Reported measurements

formula, source, breakdown field [MV/cm]
Si (critical field), experimental, 0.2
"Si3N4 (amorphous, film, LPCVD at 700-800 C, 4-8 at.% H)", experimental, 10
SiC, experimental, 2.4
HfO2 (film), experimental, 4.7
"AlN (ceramic, 298 K)", experimental, 0.22
"GaAs (cubic, 298 K)", experimental, 0.5
"PbZr0.52Ti0.48O3 (film, 0.5 wt% Nb2O5 added, 0.3 um sol-gel film, 298 K)", experimental, 1.27
"Ga2O3 (film, thermally oxidized layer)", experimental, 1